| composition | linear thermal expansion coefficient [10⁻⁶/K], experimental |
|---|---|
| Cu3AsS4 (enargite) | 3.2 |
| Mg2Al4Si5O18 (ceramic, cordierite, typical sintered body) | 2.4 |
| AlN (P63mc, wurtzite, along c) | 4.75 |
| PbTe (300 K) | 19.91 |
| HgI2 (α (red, tetragonal), along c) | 54 |
| BiI3 (in the basal plane) | 50 |
| K (273 to 373 K) | 84 |
| SiO2 (amorphous, silica optical fiber, typical value) | 0.54 |
| Nb (mean linear, 273 to 373 K) | 7.2 |
| VO2 (P21/c, monoclinic, low-temperature, average over directions, 290 to 335 K) | 6.4 |
| AlPO4 (AlPO-18, AEI-type, along b, 105 to 455 K) | -6.81 |
| Ni0.749Al0.225Cr0.026 (alloy prepared from pure metals, 293 K) | 11.45 |
| Sm2S3 (300 to 800 K) | 11.4 |
| SiO2 (amorphous, fused silica ceramic) | 0.54 |
| Pr (800 K) | 7.4 |
| Fe (α (bcc), 293 K) | 11.8 |
| AlN (ceramic, substrate ceramic, density 3.3 g/cm3) | 4.6 |
| Sm3S4 | 11.8 |
| HfMg(WO4)3 (orthorhombic, above 400 K, along c) | -2.9 |
| Au0.267Ag0.733 (273 to 373 K) | 17.5 |
| MgO (approximate) | 13.5 |
| SiO2 (α-cristobalite, mean, one third of volumetric expansion, 293 to 473 K) | 20 |
| Zr (polycrystal, commercially pure, 99.2% Zr+Hf, up to 4.5 wt% Hf) | 5.89 |
| MoSi2 (tetragonal, in the basal plane, 293 to 1343 K) | 8.25 |